composition & method & melting point [°C] \\
\hline
Na6CdS4 (incongruent) & experiment & 850 \\
Al (face-centered cubic) & experiment & 660 \\
AlN (P63mc, wurtzite, under 100-500 atm N2) & experiment & 2750 \\
TaBr5 & experiment & 272 \\